Values from experiment

[experimental] FeF2 (P42/mnm, rutile, two shorter bonds, other four 212 pm, for Fe-F): bond length = 2 Å
[experimental] Pt (Fm-3m, fcc, for Pt-Pt): bond length = 2.8 Å
[experimental] XeF5RuF6 (Pnma, axial F of XeF5+, for Xe-F): bond length = 1.8 Å
[experimental] Cs2PuCl6 (P-3m1, powder, K2GeF6 type, for Pu-Cl): bond length = 2.6 Å
[experimental] LuFeO3 (Pnma, orthorhombic perovskite (GdFeO3 type), shortest of three distances in octahedron, for Fe-O): bond length = 2 Å
[experimental] BaMg(CO3)2 (norsethite, shorter of two sets of 6 O, for Ba-O): bond length = 2.7 Å
[experimental] V (for V-V): bond length = 2.6 Å
[experimental] CoSb2 (P21/c, arsenopyrite type, for Sb-Sb, 298 K): bond length = 2.9 Å
[experimental] KAl3Si3O10(OH)2 (muscovite, mean to inner oxygens, for K-O): bond length = 2.9 Å
[experimental] Bi (α, hR2, for Bi-Bi, 298 K): bond length = 3.1 Å
[experimental] YbCl2 (SrI2 type, mean over 7 neighbours, for Yb-Cl): bond length = 2.8 Å
[experimental] NaCoHP2O7 (shortest Na-O distance, for Na-O): bond length = 2.4 Å
[experimental] CuF2(H2O)2 (two short bonds of distorted octahedron, for Cu-F): bond length = 1.9 Å
[experimental] TbB4 (P4/mbm, UB4 type, B(1)-B(1)', inter-octahedral along c, for B-B): bond length = 1.6 Å
[experimental] Rb3H(SeO4)2 (powder, O half H donor, half acceptor (disordered H), for Se-O): bond length = 1.7 Å
[experimental] As (gray (metallic), for As-As): bond length = 2.5 Å